Laboratory data

formula, source, density [g/cm³]
LuF3 (Ce-doped), experimental, 8.3
"Ca3Al2(SiO4)3 (Ia-3d, grossular garnet, specific gravity of mineral)", experimental, 3.5